Laboratory data

Experiments find that BaNi(CN)4(H2O)4 (at 589 nm, greatest principal value) has a refractive index of 1.658.

Experiments find that AgCl (mid-IR optics) has a refractive index of 2.

Experiment gives MgF2 (mid-IR window material, rounded value) a refractive index of 1.35.

Experiments find that ZnFe2(SO4)4(H2O)14 (at 589 nm, greatest principal value) has a refractive index of 1.578.

Experiment gives VO2 (at 3400 nm) a refractive index of 2.76.

Experiment gives CoSO4(H2O)7 (C2/c, at 589 nm, monoclinic, middle principal value) a refractive index of 1.483.

Experiments find that ZnO (P63mc, at 600 nm, wurtzite, in the basal plane) has a refractive index of 1.999.

Experiment gives Hf (at 633 nm, in the basal plane) a refractive index of 3.58.

Experiment gives CdTe (F-43m, at 1400 nm, zincblende, 300 K) a refractive index of 2.7.

Experiments find that Al(OH)3 (at 589 nm, II, middle principal value) has a refractive index of 1.577.

Experiment gives Li2K3(NbO3)5 (at 589 nm, least principal value) a refractive index of 2.1755.

Experiments find that Cs3Sb (at 532 nm) has a refractive index of 2.96.